Laboratory data

- Mg2TiO4 (Fd-3m, powder, qandilite, 25 C term of polynomial fit to lattice parameters over 25-890 C, 298 K): volume thermal expansion coefficient (experimental) 27 10⁻⁶/K
- Na0.59K0.41AlSiO4 (nepheline, 1073 K): volume thermal expansion coefficient (experimental) 49 10⁻⁶/K
- Mn2SiO4 (olivine, 298 K): volume thermal expansion coefficient (experimental) 22.6 10⁻⁶/K
- SiO2 (quartz, 273 to 373 K): volume thermal expansion coefficient (experimental) 38.5 10⁻⁶/K
- Pb (273 to 373 K): volume thermal expansion coefficient (experimental) 83.99 10⁻⁶/K
- Cs0.95K0.05Cl (Fm-3m, powder, NaCl type, 773 to 843 K): volume thermal expansion coefficient (experimental) 270 10⁻⁶/K
- Pb (400 K): volume thermal expansion coefficient (experimental) 93 10⁻⁶/K
- CaCl2 (mean over range, 293 to 423 K): volume thermal expansion coefficient (experimental) 67 10⁻⁶/K
- Al2SiO5 (sillimanite): volume thermal expansion coefficient (experimental) 20.2 10⁻⁶/K
- Al4.5Si1.5O9.75 (Pbam, mullite, 573 to 1273 K): volume thermal expansion coefficient (experimental) 15.8 10⁻⁶/K
- SbBr3 (P212121, 194 to 290 K): volume thermal expansion coefficient (experimental) 260 10⁻⁶/K
- Pb0.90Bi0.10TiO3 (tetragonal perovskite, average over tetragonal phase, below Curie point): volume thermal expansion coefficient (experimental) -5.6 10⁻⁶/K
- Mg2SiO4 (Imma, wadsleyite, 293 to 973 K): volume thermal expansion coefficient (experimental) 34 10⁻⁶/K
- MgO (298 K): volume thermal expansion coefficient (experimental) 31 10⁻⁶/K
- NaI (570 K): volume thermal expansion coefficient (experimental) 179 10⁻⁶/K
- Al: volume thermal expansion coefficient (experimental) 77 10⁻⁶/K